Values from experiment

[measured] InSb (F-43m, zincblende): density = 5.75 g/cm³
[measured] KNO3 (approximate, 293 K): density = 2.11 g/cm³
[measured] SnTe (cubic, 298 K): density = 6.5 g/cm³
[measured] PbS (Fm-3m, galena, given as specific gravity): density = 7.6 g/cm³
[measured] SiC (3C): density = 3.17 g/cm³
[measured] Ca3Mn(SO4)2(OH)6(H2O)3 (P-62c, despujolsite): density = 2.46 g/cm³
[measured] Ca0.6Na0.4Al1.6Si2.4O8 (labradorite): density = 2.7 g/cm³
[measured] CoCr2O4 (Fd-3m, spinel): density = 5.24 g/cm³
[measured] NaCa5H4(AsO4)5(H2O)4 (mcnearite): density = 2.6 g/cm³
[measured] Si3N4 (polycrystal, CVD, pore-free, 0.4 wt% C and 0.2 wt% O impurities): density = 3.187 g/cm³
[measured] YLiF4: density = 3.995 g/cm³
[measured] NaCl (halite, 298 K): density = 2.16 g/cm³
[measured] K2Cr2O7 (lopezite): density = 2.68 g/cm³
[measured] Ga6SnTe10 (rhombohedral): density = 5.684 g/cm³
[measured] LuBr3 (R-3, rhombohedral, Ce-doped): density = 5.17 g/cm³
[measured] NaBSi2O5(OH)2 (P21, searlesite, X-ray density): density = 2.45 g/cm³
[measured] Mn (α, 293 K): density = 7.47 g/cm³
[measured] ThO2: density = 10.05 g/cm³
[measured] NpF3 (hexagonal): density = 8.95 g/cm³
[measured] Rb2PtCl6 (cubic, 291 K): density = 3.94 g/cm³
[measured] Al2O3 (corundum, mineral, listed as specific gravity): density = 4 g/cm³
[measured] Pd0.6Rh0.4Te2 (P-3m1, polycrystal, CdI2 type): density = 8.27 g/cm³
[measured] Ag (Fm-3m, fcc, native mineral): density = 10.5 g/cm³
[measured] CrCl3(H2O)6 (grey-blue form): density = 1.76 g/cm³
[measured] Pb0.93La0.07Zr0.6Ti0.4O3 (ceramic): density = 7.8 g/cm³
[measured] AgGaGeSe4 (tetragonal, calculated from X-ray cell): density = 5.389 g/cm³
[measured] NaI: density = 3.6 g/cm³
[measured] Mg3Al2Si3O12 (Ia-3d, pyrope, printed as specific gravity): density = 3.6 g/cm³
[measured] GeS (Pnma, orthorhombic, calculated from X-ray cell): density = 4.24 g/cm³
[measured] Cu2SnTe3 (cubic, X-ray density): density = 6.29 g/cm³
[measured] CaFe3Si2O8(OH) (ilvaite, from specific gravity of mineral): density = 4 g/cm³
[measured] Li2SO4(H2O) (given as specific gravity): density = 2.06 g/cm³